Experimental results

## NaAgF4 (I4/mcm, powder, KBrF4 type)
Measured results
unit cell: a = 5.54 Å, c = 10.56 Å

## MnFe2O4 (spinel)
Measured results
unit cell: a = 8.51 Å

## DyH2 (Fm-3m, fluorite, 298 K)
Measured results
unit cell: a = 5.2 Å

## HoCr3S6 (orthorhombic)
Measured results
unit cell: b = 10.9 Å

## HgYb4S7 (tetragonal)
Measured results
unit cell: a = 11.01 Å, c = 8.35 Å

## HfC0.7 (298 K)
Measured results
unit cell: a = 4.63 Å

## WRh3 (P63/mmc, MgCd3 type, ordered by annealing at 1200 C)
Measured results
unit cell: a = 5.45 Å, c = 4.35 Å

## TlI (orthorhombic)
Measured results
unit cell: a = 5.25 Å, b = 4.58 Å, c = 12.95 Å

## Ca3Zn3(TeO6)2 (Ia-3d, yafsoanite)
Measured results
unit cell: a = 12.63 Å

## LaNi2B2C (I4/mmm, 298 K)
Measured results
unit cell: a = 3.8 Å

## PbSc0.5Nb0.5O3 (Pm-3m, cubic perovskite)
Measured results
unit cell: a = 4.08 Å

## YBa2Cu3O6.98 (orthorhombic I)
Measured results
unit cell: b = 3.88 Å